Measured properties

According to lab measurements, Ca has a shear modulus of 7.35 GPa.
In the laboratory, Ti (P63/mmc, polycrystal, α, hcp, texture-free, 298 K) shows a shear modulus of 42 GPa.
In the laboratory, CaMgSi2O6 (C2/c, diopside) shows a shear modulus of 63.7 GPa.
According to lab measurements, U has a shear modulus of 70.3 GPa.
In the laboratory, Pd (Fm-3m, fcc) shows a shear modulus of 43.4 GPa.
In the laboratory, Fe shows a shear modulus of 82.2 GPa.
In the laboratory, SiC (hexagonal (α), 293 K) shows a shear modulus of 168.3 GPa.
According to lab measurements, BaO (Fm-3m, rock salt, adiabatic, Hill average of single-crystal constants, 298 K) has a shear modulus of 35.37 GPa.
According to lab measurements, U (polycrystal, alpha, gamma extruded, 298 K) has a shear modulus of 82.7 GPa.
According to lab measurements, Ti3GeC2 has a shear modulus of 142 GPa.
In the laboratory, Pt (polycrystal, pure, cast, 291 K) shows a shear modulus of 61 GPa.
According to lab measurements, Cs (Im-3m) has a shear modulus of 0.64 GPa.